Measurements on H2O (ice, liquid metal, KOH-doped ice, with Hg, 263 K) yield a work of adhesion of 0.29 J/m².
Measurements on Al2O3 (liquid metal, at metal's melting point, with Ag) yield a work of adhesion of 0.323 J/m².
By experiment, one obtains for C (Fd-3m, diamond, liquid metal, with Cu, 1423 K) a work of adhesion of 0.235 J/m².
By experiment, one obtains for TiC (ceramic, liquid metal, reactive wetting, after 120 min in argon, with Al0.827Cu0.173, 1073 K) a work of adhesion of 1.48 J/m².